{"formula": "AlCoF5(H2O)7 (powder, monoclinic, 298 K)", "source": "measured", "monoclinic angle β [°]": 100.3}
{"formula": "CaMnFe2Fe2(PO4)4(OH)2(H2O)8 (jahnsite-(CaMnFe))", "source": "measured", "monoclinic angle β [°]": 111.23}
{"formula": "Ca2Mg5(Si4O11)2(OH)2 (tremolite, approximate, natural mineral)", "source": "measured", "monoclinic angle β [°]": 105}
{"formula": "TiBr4 (monoclinic, SnBr4 type)", "source": "measured", "monoclinic angle β [°]": 101.9}
{"formula": "EuO(OH) (monoclinic)", "source": "measured", "monoclinic angle β [°]": 108.9}
{"formula": "As2S3 (orpiment, 298 K)", "source": "measured", "monoclinic angle β [°]": 90.45}
{"formula": "Cd4GeSe6 (monoclinic)", "source": "measured", "monoclinic angle β [°]": 109.82}
{"formula": "NaAl2(AlSi3O10)(OH)2 (paragonite-1M)", "source": "measured", "monoclinic angle β [°]": 98.87}